Measured properties

Bi2Eu1.1S4 (P63/m, shortest, at half-occupied Eu site, for Eu-S) by measurement -> bond length 2.9 Å
Eu4B4O11F2 (C2/c, shortest Eu-O, Eu2 site, for Eu-O, 293 K) by measurement -> bond length 2.3 Å
FeSiF6(H2O)6 (R-3m, for Fe-O) by measurement -> bond length 2.1 Å
K2PtBr6 (for Pt-Br) by measurement -> bond length 2.5 Å
LaCoO3 (R-3c, powder, rhombohedral perovskite, for Co-O, 20 K) by measurement -> bond length 1.9 Å
Gd36Fe64 (amorphous, for Fe-Fe) by measurement -> bond length 2.5 Å
Pt2ZnCd (P4/mmm, powder, for Pt-Cd) by measurement -> bond length 2.8 Å
Au2Bi (Fd-3m, Cu2Mg type, for Au-Au) by measurement -> bond length 2.8 Å
NaClO3 (for Cl-O) by measurement -> bond length 1.5 Å
ErOBr (P4/nmm, PbFCl type, for Er-O) by measurement -> bond length 2.3 Å
Ar (solid, given as atomic diameter in crystal, for Ar-Ar) by measurement -> bond length 3.8 Å
Co (for Co-Co) by measurement -> bond length 2.5 Å
Be2AsO4(OH) (average in one of two BeO4 groups, for Be-O) by measurement -> bond length 1.6 Å
LaGe2 (I41/amd, α-ThSi2 type, for Ge-Ge) by measurement -> bond length 2.4 Å
MnZrF6(H2O)5 (average, A-site (shared-edge) F of ZrF8 dodecahedron, for Zr-F) by measurement -> bond length 2.2 Å
KMnF3 (perovskite, for Mn-F) by measurement -> bond length 2.1 Å